Values from experiment

Fe (initial concentration 0-3.4 at% W, for W, 1603 K) by measurement -> diffusion coefficient 1e-08 cm²/s
Ge (for Sb, 1048 K) by measurement -> diffusion coefficient 1e-11 cm²/s
FeMn2O4 (spinel, self-diffusion, in air, for Fe, 1593 K) by measurement -> diffusion coefficient 4.3e-10 cm²/s
Fe (α, zero Zn concentration, dc furnace field 2000 A/m, for Zn, 1039 K) by measurement -> diffusion coefficient 3.5e-12 cm²/s
(Ca0.8Sr0.2)3Co4O9 (ceramic, tracer D*, oxygen nonstoichiometric (O9+delta), for O, 877 K) by measurement -> diffusion coefficient 3e-10 cm²/s
Si (for O, 1429 K) by measurement -> diffusion coefficient 2e-10 cm²/s
Ag2S (interdiffusion, about 5 mol% concentration difference, for Cu, 443 K) by measurement -> diffusion coefficient 4e-07 cm²/s
Fe (Fm-3m, gamma, chemical diffusion, 0-2 at% Si, for Si, 1566 K) by measurement -> diffusion coefficient 1.7e-09 cm²/s
CoSi2 (polycrystal, volume diffusion, bulk sample with grains over 1 mm, for B, 973 K) by measurement -> diffusion coefficient 4e-13 cm²/s
La2NiO4 (Ruddlesden-Popper, self-diffusion, oxygen excess O4+delta, for O, 873 K) by measurement -> diffusion coefficient 8.7e-09 cm²/s
Zr (polycrystal, α, slow component, less favourable grain orientation, for Co, 897 K) by measurement -> diffusion coefficient 8.4e-10 cm²/s
WSi2 (silicide layer grown from molten Si on W, for Si, 1703 K) by measurement -> diffusion coefficient 1.9e-08 cm²/s
Mn0.197Ni0.803 (intrinsic (partial) coefficient, for Ni, 1223 K) by measurement -> diffusion coefficient 4.83e-11 cm²/s
NiO (tracer, oxygen pressure 0.21 atm, for Ni, 1273 K) by measurement -> diffusion coefficient 9.99e-12 cm²/s
Cu0.969In0.031 (polycrystal, for In, 1089 K) by measurement -> diffusion coefficient 1.8e-09 cm²/s
Co0.49Al0.51 (Pm-3m, B2, for Co, 1523 K) by measurement -> diffusion coefficient 3.4e-10 cm²/s